Values from experiment

composition	heat capacity (experimental) [J/(mol K)]
CaF2 (Fm-3m, fluorite)	66.6
K (Im-3m, bcc, 298 K)	29.96
Cu (approximate, 293 K)	24.5
CrSi2 (bulk sample, 300 K)	60.37